By experiment, one obtains for Cd(OH)2 (P-3m1, brucite type) a unit cell of c = 4.702 Å.

By experiment, one obtains for Cu7.75GeS5.75Br0.25 (cubic) a unit cell of a = 9.94 Å.

By experiment, one obtains for FeOOH (lepidocrocite (γ)) a unit cell of a = 12.4 Å, b = 3.87 Å, c = 3.06 Å.

By experiment, one obtains for Ca2GeO4 (olivine) a unit cell of c = 5.2 Å.

Measurements on SiO2 (α-cristobalite, 295 K) yield a unit cell of a = 4.971 Å, c = 6.919 Å.

Measurements on Na0.75La0.19Ca0.06Nb0.5Ti0.5O3 (Pm-3m, isolueshite, cubic perovskite, natural specimen) yield a unit cell of a = 3.909 Å.

Measurements on LuFeCuO4 (R-3m, (1,1)-type) yield a unit cell of c = 24.18 Å.

Measurements on SrCd11 (I41/amd, powder, BaCd11 type) yield a unit cell of a = 12.02 Å, c = 7.69 Å.

Measurements on K2PtBr6 (Fm-3m, K2PtCl6 type) yield a unit cell of a = 10.35 Å.

By experiment, one obtains for AgBiSe2 (Fm-3m, halite, high-temperature form, 298 K) a unit cell of a = 5.82 Å.

Measurements on PuAl4 (UAl4 type) yield a unit cell of b = 6.29 Å.

By experiment, one obtains for Zr0.942Y0.058O1.971 (P42/nmc, tetragonal, 3 mol% Y2O3) a unit cell of a = 3.61 Å, c = 5.168 Å.